Laboratory data

NdFe4B4 (P4/ncc, η, tetragonal) | experimental | unit cell a = 7.09 Å, c = 27.56 Å
V3Rh5 (ε, orthorhombic) | experimental | unit cell c = 4.311 Å
Mn2P (P-62m, Fe2P type) | experimental | unit cell a = 6.074 Å, c = 3.454 Å
TbCo3B2 (1.5 K) | experimental | unit cell a = 8.749 Å, b = 5.05 Å, c = 2.997 Å
ZnFe2O4 (spinel, a, b, c reported as unequal) | experimental | unit cell a = 8.448 Å, b = 8.443 Å, c = 8.477 Å
TbNi2B2C (I4/mmm, 298 K) | experimental | unit cell a = 3.554 Å
Ta5N6 (P63/mcm, hexagonal) | experimental | unit cell a = 5.16 Å, c = 10.27 Å
LaNi4AlH4.3 (P6/mmm, CaCu5 type) | experimental | unit cell a = 5.319 Å, c = 4.235 Å
Cu2SiS3 (P63mc, wurtzite, high-temperature modification) | experimental | unit cell a = 3.684 Å
Na6MnTi4(Si2O6)4O4(H2O)4 (manganokukisvumite) | experimental | unit cell a = 29.05 Å, b = 8.61 Å, c = 5.22 Å
TiSe1.5Te0.5 | experimental | unit cell a = 3.587 Å, c = 6.159 Å
TiSb2 (I4/mcm, Al2Cu type (C16)) | experimental | unit cell c = 5.809 Å